Values from experiment

BaCdGeS4 (orthorhombic, directly measured) by measurement -> density 3.96 g/cm³
Cu2O (Pn-3m, cuprite) by measurement -> density 5.91 g/cm³
Be3Al2Si6O18 (beryl, natural emerald, Cr-bearing, Tanzania) by measurement -> density 2.74 g/cm³
Ca3Fe2(SiO4)3 (garnet (demantoid)) by measurement -> density 3.84 g/cm³
RuAsSb (Pnnm, loellingite, 298 K) by measurement -> density 8.45 g/cm³
Si3N4 (P31c, α, theoretical density from lattice constants) by measurement -> density 3.186 g/cm³
SrMg2Sb2 (P-3m1, Al2CaSi2 type) by measurement -> density 4.2 g/cm³
LiAl5Si3O10(OH)8 (cookeite) by measurement -> density 2.68 g/cm³
CsGdSiS4 (orthorhombic, X-ray density) by measurement -> density 3.922 g/cm³
Sr2(BN2)I (monoclinic, calculated from X-ray cell) by measurement -> density 3.936 g/cm³
PbCl2 (orthorhombic, 277 K) by measurement -> density 5.909 g/cm³
NaAlZr(PO4)2(OH)2(H2O) (wycheproofite, measured specific gravity) by measurement -> density 2.83 g/cm³
S (rhombic, specific gravity relative to water, 293 K) by measurement -> density 2.07 g/cm³
MnSiO3 (rhodonite) by measurement -> density 3.65 g/cm³
Na3Mg3Al2(Si7Al)O22(OH)2 (nyboite, printed as specific gravity) by measurement -> density 3.12 g/cm³
NH4ClO4 (solid, listed as specific gravity) by measurement -> density 1.95 g/cm³